According to lab measurements, Al6Si2O13 (at 589 nm, mullite) has a birefringence of 0.01.

In the laboratory, CaCO3 (R-3c, at 589 nm, calcite) shows a birefringence of 0.17.

According to lab measurements, CaAl2(Al2Si2O10)(OH)2 (at 589 nm, margarite) has a birefringence of 0.013.

According to lab measurements, CdGeAs2 (positive (ne > no)) has a birefringence of 0.096.

According to lab measurements, Na4Sn5O2S10(H2O)20 (at 589 nm) has a birefringence of 0.0019.

In the laboratory, Ca3Si2O7 (at 589 nm, rankinite) shows a birefringence of 0.009.

In the laboratory, CaCO3 (R-3c, at 340 nm, calcite, 298 K) shows a birefringence of 0.195.

According to lab measurements, Al2SiO5 (at 589 nm, andalusite) has a birefringence of 0.01.

In the laboratory, Ca2B6O11(H2O)13 (at 589 nm, inyoite) shows a birefringence of 0.025.

According to lab measurements, SiO2 (P42/mnm, at 589 nm, stishovite) has a birefringence of 0.027.

In the laboratory, K2Ni(SeO4)2(H2O)6 (at 589 nm, monoclinic Tutton's salt) shows a birefringence of 0.0246.

In the laboratory, BaSO4 (at 589 nm, orthorhombic) shows a birefringence of 0.01.

In the laboratory, Al(OH)3 (at 589 nm, gibbsite) shows a birefringence of 0.022.

According to lab measurements, Cs2Cu(SO4)2(H2O)6 (at 589 nm, monoclinic Tutton's salt) has a birefringence of 0.0105.

In the laboratory, CaWO4 (at 589 nm, scheelite, uniaxial positive) shows a birefringence of 0.014.

In the laboratory, NaAlSi2O6 (jadeite) shows a birefringence of 0.015.

According to lab measurements, Al2O3 (R-3c, at 200 nm, sapphire) has a birefringence of 0.0111.

In the laboratory, BaSO4 (at 589 nm, barytes, gamma minus alpha) shows a birefringence of 0.012.

According to lab measurements, AgGaSe2 (ne < no) has a birefringence of 0.0328.

According to lab measurements, Mg9(SiO4)4(OH)2 (clinohumite) has a birefringence of 0.03.

According to lab measurements, SnSe2 (P-3m1, at 1000 nm, CdI2 type) has a birefringence of 0.38.

According to lab measurements, MnCO3 (at 589 nm, rhodochrosite) has a birefringence of 0.22.

According to lab measurements, Cu5(SiO3)4(OH)2 (at 589 nm, shattuckite) has a birefringence of 0.063.

In the laboratory, CaMgSi2O6 (at 589 nm, diopside) shows a birefringence of 0.032.

According to lab measurements, Be3Al2Si6O18 (at 589 nm, beryl, emerald variety) has a birefringence of 0.006.

According to lab measurements, Cs2Cu(SeO4)2(H2O)6 (at 589 nm, monoclinic Tutton's salt) has a birefringence of 0.0112.

In the laboratory, AgGaSe2 (at 10600 nm) shows a birefringence of 0.033.

In the laboratory, Al2Si2O5(OH)4 (Cc, nacrite) shows a birefringence of 0.006.

According to lab measurements, P2O5 (orthorhombic (metastable)) has a birefringence of 0.044.

According to lab measurements, (NH4)2Co(SO4)2(H2O)6 (at 589 nm, monoclinic Tutton's salt) has a birefringence of 0.013.

According to lab measurements, CdS (P63mc, at 600 nm, wurtzite) has a birefringence of 0.018.

According to lab measurements, K3NaFeCl6 (at 589 nm, rinneite) has a birefringence of 0.001.